formula & method & size of the valence band offset [eV] \\
\hline
InP (with In0.53Ga0.47As) & experiment & 0.34 \\
ZnO ((0001) face, after Ar+ sputtering, metallic Ga clusters present, with GaN, GaN's edge is higher) & experiment & 0.8 \\